formula & method & Schottky barrier for holes [eV] \\
\hline
InP ((100) face, p-type, in hydrogen atmosphere, with Pt) & experiment & 0.91 \\
Si (interface Fermi level above valence band maximum, with Au) & experiment & 0.32 \\
GaP ((110) face, laterally homogeneous, image-force corrected, with Ti) & experiment & 1.03 \\
Si (p-type, with PtSi) & experiment & 0.22 \\
GaAs (p-type, with Al) & experiment & 0.61 \\
GaAs ((110) face, p-type, atomically clean surface, with Au, 300 K) & experiment & 0.42 \\
InP ((110) face, p-type, atomically clean surface, with Au, 300 K) & experiment & 0.76 \\
AlAs ((100) face, p-type, MBE-grown, with Al) & experiment & 1.11 \\
InP (p-type, with Au) & experiment & 0.77 \\
Si (p-type, with Hf) & experiment & 0.6 \\
Si ((100) face, 3.6e+16 carriers per cm³, p-type; epitaxial NiSi2, inhomogeneous interface with about 10% facets, with NiSi2) & experiment & 0.74 \\
InAs (p-type) & experiment & 0.47 \\
AlAs ((100) face, MBE (3x2) surface, with Al) & experiment & 1.11 \\
Si (p-type, with Pt) & experiment & 0.2 \\
Si (with Cu, 300 K) & experiment & 0.46 \\
Si ((111) face, type-B epitaxial interface, p-type, laterally homogeneous, with NiSi2, 298 K) & experiment & 0.32 \\